GaP (acceptor on P site, low concentration, for Si) by measurement -> defect level above the valence band 210 meV
GaAs (acceptor, ground state 1S3/2, low temperature, epitaxial layers, for Sn) by measurement -> defect level above the valence band 171 meV
Hg0.715Cd0.285Te (film, acceptor, absorption peak energy, p-type, MBE, for Hg vacancy, 4.2 K) by measurement -> defect level above the valence band 11.4 meV
Hg0.78Cd0.22Te (7.2e+16 carriers per cm³, acceptor, for Sb) by measurement -> defect level above the valence band 2 meV
SiC (P63mc, 4H, acceptor, cubic and hexagonal sites alike, for Al) by measurement -> defect level above the valence band 191 meV
AlN (acceptor, approximate value, for Mg) by measurement -> defect level above the valence band 510 meV
GaAs (acceptor, for Ge) by measurement -> defect level above the valence band 38 meV
InSb (acceptor, for Ge) by measurement -> defect level above the valence band 10 meV